| compound | bond length [Å], experimental |
|---|---|
| MnP4 (triclinic 2-layer (2L), metal-metal pair distance, for Mn-Mn) | 2.9 |
| SmOCl (P4/nmm, PbFCl type, four M-O bonds, for Sm-O) | 2.3 |
| Al2Th (P6/mmm, powder, AlB2 type, for Al-Al) | 2.5 |
| CdBr2 (CdX2 type, for Cd-Br) | 2.8 |
| MnCl2(H2O)4 (water H2O(4), second H, for O-H) | 0.96 |
| K2ReOCl5 (bond trans to another halogen, for Re-Cl) | 2.4 |
| ZrSiO4 (high-pressure phase, shorter of two Zr-O distances, for Zr-O) | 2.1 |
| MgTl (Pm-3m, CsCl type, for Mg-Tl) | 3.1 |
| RbI (Fm-3m, NaCl type, for Rb-I) | 3.7 |
| AlAs (for Al-As) | 2.5 |
| BaN2 (powder, CaC2 II type, for N-N) | 1.2 |
| CsI (for Cs-I, 298 K) | 4 |
| Li (Fm-3m, fcc, for Li-Li, 78 K) | 3.1 |
| HK8Rh3Br18(H2O)10 (for Rh-Br) | 2.5 |
| MgS (mean metal-anion distance, for Mg-S) | 2.6 |
| Os4Al13 (mC34, for Os-Al) | 2.6 |
| BaO (for Ba-O) | 2.8 |
| Ba2CoO4 (for Co-O) | 1.8 |
| Al2Pt (Fm-3m, fluorite, for Al-Pt) | 2.6 |
| NdGaO3 (Pnma, GdFeO3-type perovskite, mean over the BO6 octahedron, for Ga-O) | 2 |
| Ni3B7O13Br (Pca21, orthorhombic boracite, for Ni-Br) | 2.7 |
| Sc3FeC4 (for C-C) | 1.4 |
| Ca4AlSi(SO4)F13(H2O)12 (Fd-3, chukhrovite, for Ca-O) | 2.4 |
| GeSe (Pnma, SnS type, for Ge-Se) | 2.6 |
| Sn (grey, for Sn-Sn) | 2.8 |
| TbB4 (P4/mbm, UB4 type, B(3)-B(3)', within octahedron, for B-B) | 1.8 |
| HfSe3 (P21/m, ZrSe3 type, variant B, shortest metal-chalcogen distance, for Hf-Se) | 2.6 |
| LiAlSi2O6 (spodumene, shortest pair in AlO6 octahedron, for Al-O) | 1.8 |
| Ni63Nb37 (amorphous, for Ni-Ni) | 2.5 |
| Tl2Mo6Te6 (P63/m, Tl2Mo6Se6 type, shortest of the Mo-chalcogen distances, for Mo-Te) | 2.7 |
| CuUO4 (P21/c, shortest Cu-O bond, for Cu-O) | 1.9 |
| Se (α-Se8, monoclinic, mean value, for Se-Se) | 2.3 |